compound	unit cell (lab-measured)
V3Si (Pm-3n, Cr3Si type, alloy containing 0.29 at.% B)	a = 4.725 Å
CdInSbS4 (cubic)	a = 10.8 Å
BaBi0.25Pb0.75O3 (ceramic, perovskite, pseudo-monoclinic cell, pseudo-monoclinic perovskite subcell, a = c, 293 K)	a = 4.284 Å, b = 4.27 Å, c = 4.284 Å
UClF3 (cubic, impure sample)	a = 8.64 Å
Zr185Sc22Y8O415 (t' (tetragonal), face-centred pseudo-cubic cell)	a = 5.098 Å, c = 5.135 Å
Sr0.33Ca0.67Fe2As2 (I4/mmm, ThCr2Si2 type, 250 K)	a = 3.907 Å, c = 11.988 Å
P (red, pseudocubic cell)	a = 11.31 Å
Al2SiO4F2 (topaz)	a = 4.64 Å, b = 8.78 Å, c = 8.37 Å